Laboratory data

| composition | saturation magnetostriction [10⁻⁶], lab-measured |
|---|---|
| Fe2.96Ti0.04O4 (along [111], 290 K) | 87 |
| Gd3Fe5O12 (Ia-3d, garnet, along [100], 78 K) | 4.4 |
| Fe65Co35 | 50 |
| Eu3Fe5O12 (along [100], 298 K) | 21 |
| Fe5Co70Si15B10 (amorphous) | -0.1 |
| Y2Fe14B (300 K) | 23 |
| Fe73Co27 | 35 |
| Ti0.18Fe2.82O4 (spinel, along [100], 80 K) | 142 |
| CoFe2O4 (Fd-3m, ceramic, spinel, no compressive prestress, not field annealed) | -200 |
| Li0.5Al0.35Fe2.15O4 (spinel, along [100]) | -19.1 |
| Fe40Ni38Mo4B18 (amorphous) | 10 |
| Fe2.05Ti0.95O4 (Fd-3m, spinel, along [111], 77 K) | 1300 |
| Y3Fe4.3Sc0.7O12 (along [100], 77 K) | 2.1 |
| Ni (relative to demagnetized state, along [100]) | -54.4 |
| Ni0.8Zn0.2Fe2O4 (spinel) | -18.5 |
| Ni0.6Fe0.4 (300 K) | 25 |
| Fe0.76Al0.24 (13 Al : 87 Fe, taken as weight percent) | 40 |
| Ni0.80Fe0.20 (Fm-3m, fcc (A1), approximate) | 2 |
| Fe0.925Si0.075 (along [100], 77 K) | 16 |
| Ni0.720Fe0.280 (73 wt% Ni, quenched, along [111]) | 14 |
| Fe2.44Ti0.56O4 (titanomagnetite, along [100], 290 K) | 170 |
| Fe (approximate value, along [100]) | 20 |
| Tb0.6Dy0.4 (P63/mmc, hcp, under 7.4 MPa axial compressive stress, along b, 77 K) | 6400 |
| Ni (Fm-3m, fcc, along [100], 298 K) | -66 |